Reported measurements

| compound | Curie temperature [K], experimental |
|---|---|
| CrO2 (P42/mnm, rutile) | 400 |
| Li0.5Fe2.5O4 (polycrystal) | 870 |